Reported measurements

compound, source, density [g/cm³]
"AlN (hexagonal, theoretical (full) density)", measured, 3.3